Values from experiment

Researchers measured Rh (atomisation enthalpy at 25 C, 298 K) and found that its cohesive energy is 556 kJ/mol. Researchers measured Np (enthalpy of atomisation at 298 K, not 0 K, 298 K) and found that its cohesive energy is 464.8 kJ/mol. Researchers measured La (enthalpy of atomization from standard state, 298 K) and found that its cohesive energy is 423 kJ/mol. Researchers measured Ga (orthorhombic, atomization enthalpy at 298 K, 298 K) and found that its cohesive energy is 272 kJ/mol. Researchers measured Mn (sublimation enthalpy at 298 K, 298 K) and found that its cohesive energy is 291 kJ/mol. Researchers measured Be (standard enthalpy of atomization at 25 C, most stable form, 298 K) and found that its cohesive energy is 320.5 kJ/mol. When Mn (enthalpy of atomisation at 298.15 K, 298.15 K) is measured, the cohesive energy is 280.7 kJ/mol. Researchers measured Ce (Fm-3m, fcc, sublimation enthalpy at 298 K, 298 K) and found that its cohesive energy is 423 kJ/mol.